According to lab measurements, BaFeSi4O10 (P4/ncc, gillespite, X-ray density) has a density of 3.4 g/cm³.
According to lab measurements, GaAs has a density of 5.34 g/cm³.
In the laboratory, CdIn2O4 (Fd-3m, powder, spinel) shows a density of 6.92 g/cm³.
In the laboratory, CrB2 (theoretical density) shows a density of 5.2 g/cm³.
In the laboratory, Ho2S3 (monoclinic) shows a density of 5.92 g/cm³.
In the laboratory, Mg3.66Al0.68Si3.66O12 (majorite-pyrope garnet, 298 K) shows a density of 3.527 g/cm³.
In the laboratory, Cr(NO3)3(H2O)9 (298 K) shows a density of 1.8 g/cm³.
In the laboratory, Pb (Fm-3m, fcc, solid just below melting point, approximate, 600 K) shows a density of 11 g/cm³.
According to lab measurements, TiO2 (I41/amd, anatase, specific gravity) has a density of 3.826 g/cm³.
According to lab measurements, MnNb2O6 (Pbcn, columbite) has a density of 5.28 g/cm³.
In the laboratory, TiCl3 (printed as relative density, 298 K) shows a density of 2.66 g/cm³.
In the laboratory, La2(MoO4)3 (given as specific gravity) shows a density of 4.77 g/cm³.
In the laboratory, Mo2Ti2AlC3 (polycrystal, hot-pressed, 99% dense) shows a density of 6.15 g/cm³.
In the laboratory, H2O (P41212, ice III, quenched, metastable at 1 atm, 98 K) shows a density of 1.14 g/cm³.
According to lab measurements, B (trigonal) has a density of 2.3 g/cm³.
In the laboratory, FeS2 (pyrite) shows a density of 5 g/cm³.
According to lab measurements, FeOOH (goethite) has a density of 4.4 g/cm³.
According to lab measurements, K6Al4Si8O25(H2O) (P21, lithosite, measured specific gravity) has a density of 2.51 g/cm³.
According to lab measurements, PuO (Fm-3m, NaCl type) has a density of 13.9 g/cm³.
According to lab measurements, Ni (polycrystal, 99.99% pure, annealed) has a density of 8.91 g/cm³.
In the laboratory, Al (hard-drawn conductor wire, 293 K) shows a density of 2.7 g/cm³.
In the laboratory, Ca3Cr2Si3O12 (uvarovite (garnet), specific gravity of mineral) shows a density of 3.9 g/cm³.
According to lab measurements, Na2Li10MnNb12O38(H2O)44 (trigonal, 300 K) has a density of 2.4 g/cm³.
According to lab measurements, ZrSiO4 (zircon, specific gravity of mineral) has a density of 4.68 g/cm³.